Reported measurements

- CdSeO3 (crystalline, 298.15 K): formation enthalpy (experimental) -576 kJ/mol
- BaH2 (298 K): formation enthalpy (experimental) -179 kJ/mol